Q: What effective paramagnetic moment has been measured for GdRu4P12 (Im-3, filled skutterudite, for Gd)?
A: 8.04 μB.

Q: What effective paramagnetic moment has been measured for MnF2 (for Mn)?
A: 5.7 μB.